By experiment, one obtains for Si (acceptor, substitutional, for Pd) a defect level below the conduction band of 0.22 eV.

Measurements on GaN (donor, N site, for O) yield a defect level below the conduction band of 0.03 eV.

Measurements on GaN (donor, irradiation-induced, for N vacancy) yield a defect level below the conduction band of 0.06 eV.

By experiment, one obtains for GaP (F-43m, donor, for S) a defect level below the conduction band of 0.107 eV.